Researchers measured La0.6Sr0.4Co0.2Fe0.6Mn0.2O3 (R-3c, rhombohedral perovskite, before reduction, oxygen content nominal) and found that its unit cell is a = 5.49 Å, c = 13.35 Å.

Researchers measured (NO)3Ce2(NO3)9 (P4132) and found that its unit cell is a = 13.6 Å.

Researchers measured SiC (β (fcc)) and found that its unit cell is a = 4.36 Å.

When PuGa2 (P6/mmm, AlB2 type, along c) is measured, the unit cell is c = 4.12 Å.

Researchers measured CdSe (α (hexagonal)) and found that its unit cell is a = 4.31 Å, c = 7.02 Å.

When Cs2Mg(MoO4)2(H2O)4 is measured, the unit cell is a = 7.39 Å, b = 11.46 Å, c = 9.41 Å.

When Gd (hcp) is measured, the unit cell is a = 3.64 Å, c = 5.78 Å.

Researchers measured ZnO (P63mc, film, wurtzite, undoped) and found that its unit cell is a = 3.24 Å, c = 5.2 Å.

When K3As (P63/mmc, Na3As type) is measured, the unit cell is a = 5.78 Å, c = 10.22 Å.

Researchers measured Mg2Ni (P6222) and found that its unit cell is a = 5.22 Å, c = 13.2 Å.

When Mg2Al4Si5O18 (β-indialite (low-temperature hexagonal)) is measured, the unit cell is a = 9.79 Å, c = 9.35 Å.

When NpAl2 (Fd-3m, Cu2Mg type) is measured, the unit cell is a = 7.79 Å.

Researchers measured YBa2Cu3O6.92 (orthorhombic) and found that its unit cell is c = 11.68 Å.

When IrGe (MnP type) is measured, the unit cell is a = 6.28 Å, b = 5.61 Å, c = 3.49 Å.

When Ti (P63/mmc, hcp, 298 K) is measured, the unit cell is a = 2.95 Å, c = 4.69 Å.

Researchers measured BeO (P63mc, wurtzite) and found that its unit cell is a = 2.7 Å, c = 4.38 Å.